Researchers measured SiO2 (amorphous, at 3500 nm, 300 K) and found that its refractive index is 1.4.
Researchers measured SnO2 (at 589 nm, cassiterite, single value) and found that its refractive index is 2.
Researchers measured Fe2Mg5Si8O22(OH)2 (C2/m, at 589 nm, cummingtonite, least principal value) and found that its refractive index is 1.6.
Researchers measured Zn4Si2O7(OH)2(H2O) (Imm2, at 589 nm, hemimorphite, greatest principal value) and found that its refractive index is 1.6.
When KI (extrapolated to infinite wavelength) is measured, the refractive index is 1.6.
When PtSb2 (at 16000 nm, 298 K) is measured, the refractive index is 5.5.
When PbSbO2Cl (Cmcm, at 671 nm, nadorite, Li light, Harstig mine sample, least principal value) is measured, the refractive index is 2.3.
Researchers measured ZnF2 (at 589 nm, in the basal plane) and found that its refractive index is 1.5.
Researchers measured Fe2(PO4)(SO4)(OH)(H2O)5 (at 589 nm, diadochite (destinezite), triclinic, middle principal value) and found that its refractive index is 1.6.
Researchers measured CaP2O6 (at 589 nm, biaxial form, greatest principal value) and found that its refractive index is 1.6.
Researchers measured Fe3(AsO4)2(H2O)8 (at 589 nm, least principal value) and found that its refractive index is 1.6.
When NiFe2O4 (at 589 nm, trevorite) is measured, the refractive index is 2.3.
When Ag (at 193 nm) is measured, the refractive index is 1.
When SrSO4 (at 486 nm, celestine, middle principal value, 293 K) is measured, the refractive index is 1.6.
When HgS (at 589 nm, cinnabar, along c) is measured, the refractive index is 3.3.
Researchers measured Gd2(MoO4)3 (at 532.1 nm, orthorhombic, middle principal value) and found that its refractive index is 1.9.
Researchers measured ZnTe (at 569 nm, 298 K) and found that its refractive index is 3.1.
Researchers measured CaCO3 (at 431 nm, calcite, in the basal plane) and found that its refractive index is 1.7.
When Ge (near or beyond band gap) is measured, the refractive index is 4.1.
Researchers measured InP (at 495.9 nm) and found that its refractive index is 3.8.
Researchers measured Na6(SO4)2CO3 (at 589 nm, least principal value) and found that its refractive index is 1.4.
When Ca2Y2Al4(SiO4)4O2(OH)2 (P21/c, at 589 nm, pilawite-(Y), natural mineral, greatest principal value) is measured, the refractive index is 1.8.
When BP (at 458 nm, 298 K) is measured, the refractive index is 3.3.
When CaMn(CO3)2 (at 589 nm, kutnohorite, in the basal plane) is measured, the refractive index is 1.7.
When BaTe (Fm-3m, at 589 nm, halite type) is measured, the refractive index is 2.5.
Researchers measured MnCO3 (at 589 nm, rhodochrosite, natural mineral, in the basal plane) and found that its refractive index is 1.8.
When In (film, at 550 nm, 295 K) is measured, the refractive index is 0.7.
When TiO2 (film, at 640 nm, 140 nm thick, substrate at 250 C) is measured, the refractive index is 2.3.
Researchers measured MgAl2O4 (Fd-3m, ceramic, at 407 nm, spinel) and found that its refractive index is 1.7.
When C (Fd-3m, at 700 nm, diamond) is measured, the refractive index is 2.4.
Researchers measured TiO2 (P42/mnm, at 690.7 nm, rutile, in the basal plane) and found that its refractive index is 2.6.
Researchers measured ZnTe (at 650 nm, 298 K) and found that its refractive index is 3.